Researchers measured Na0.70WO3 (perovskite, isothermal, linear P-V fit) and found that its bulk modulus is 91 GPa.

Researchers measured CaWO4 (tetragonal, adiabatic, Hill average of single-crystal elastic constants, 295 K) and found that its bulk modulus is 77.28 GPa.

Researchers measured LiNbO3 (constant E, Reuss value from measured single-crystal elastic constants, 298 K) and found that its bulk modulus is 115.4 GPa.

Researchers measured C (Fd-3m, diamond, isothermal) and found that its bulk modulus is 442 GPa.

When Co (P63/mmc, polycrystal, hcp) is measured, the bulk modulus is 190 GPa.

Researchers measured Al70Pd24Mn6 (icosahedral quasicrystal, 298 K) and found that its bulk modulus is 123 GPa.

Researchers measured Lu2O3 (Ia-3, polycrystal, Mn2O3 type, adiabatic, 96% dense, 293 K) and found that its bulk modulus is 139.74 GPa.

When PbO2 (P42/mnm, rutile type) is measured, the bulk modulus is 175 GPa.

Researchers measured ThS and found that its bulk modulus is 145 GPa.

When H (solid) is measured, the bulk modulus is 0.166 GPa.

When Na0.70WO3 (I4/mmm, tetragonal perovskite, I4/mmm) is measured, the bulk modulus is 90.9 GPa.

Researchers measured MgSiO3 (Pnma, bridgmanite, isothermal) and found that its bulk modulus is 256.7 GPa.

Researchers measured SiO2 (P42/mnm, stishovite, adiabatic) and found that its bulk modulus is 306 GPa.

Researchers measured CsCl (isothermal) and found that its bulk modulus is 17.1 GPa.

Researchers measured Mg0.9865In0.0135 (hexagonal, derived from measured stiffnesses, Voigt and Reuss averages equal, 78 K) and found that its bulk modulus is 37.1 GPa.

When Al (adiabatic, 298 K) is measured, the bulk modulus is 76.649 GPa.